Reported measurements

Measurements on KCl (low-temperature range, for Tl, 503 to 730 K) yield an activation energy of diffusion of 0.24 eV.
Measurements on Ta (for O, 323 to 2273 K) yield an activation energy of diffusion of 1.1838 eV.
By experiment, one obtains for Tl (P63/mmc, hcp, for Tl, along a) an activation energy of diffusion of 0.984 eV.
Measurements on Si (vacancy mechanism, for P) yield an activation energy of diffusion of 3.66 eV.
By experiment, one obtains for LiAlO2 (γ, tritium, neutron-irradiated ceramic, for H) an activation energy of diffusion of 0.93 eV.
By experiment, one obtains for Fe0.85S (polycrystal, for Fe, 623 to 973 K) an activation energy of diffusion of 0.97 eV.
By experiment, one obtains for Au0.9Ni0.1 (for Ni, 1153 to 1213 K) an activation energy of diffusion of 2.06 eV.
By experiment, one obtains for Cu0.68Zn0.32 (polycrystal, α, nonporous brass; 32% Zn, for Ni, 923 to 1123 K) an activation energy of diffusion of 1.6912 eV.
Measurements on SiO2 (amorphous, film, from P2O5 vapour, phosphosilicate glass forms, for P, 1398 to 1523 K) yield an activation energy of diffusion of 1.4 eV.
Measurements on HgTe (for Cd, 523 to 623 K) yield an activation energy of diffusion of 0.66 eV.
Measurements on Fe (α, for C) yield an activation energy of diffusion of 0.78489 eV.
Measurements on Al2O3 (polycrystal, undoped, lattice diffusion inferred from creep rates, for Al) yield an activation energy of diffusion of 5.6373 eV.